Laboratory data

compound & method & activation energy of diffusion [eV] \\
\hline
YH1.92 (intermediate-temperature region, from jump frequency, for H, 280 to 370 K) & experiment & 0.308 \\
LaIn3 (Pm-3m, Cu3Au type, jump-frequency activation enthalpy, Cd tracer on In sublattice, In-rich phase boundary, for Cd) & experiment & 0.535 \\
Cu (for Au, 1023 to 1273 K) & experiment & 1.9471 \\
Si (approximate value, for Si) & experiment & 4.86 \\
ZrO2 (monoclinic, self-diffusion, pO2 0.5 atm, for O, 1148 to 1323 K) & experiment & 1.2315 \\
Si (interstitial solute, for Li) & experiment & 0.66 \\
Sn (I41/amd, white tin, for Ag, along a) & experiment & 0.802 \\
Si (positive interstitial, from pairing kinetics with boron, for Cr, 297 to 369 K) & experiment & 0.9 \\
Fe (α, for Fe) & experiment & 2.5888 \\
Fe (γ, for C) & experiment & 1.3877 \\
KCl (saturation value, fully associated complexes, for Pb, 646 to 773 K) & experiment & 1.18 \\
Zr76Fe24 (amorphous, relaxed amorphous alloy, for Zr) & experiment & 3.2 \\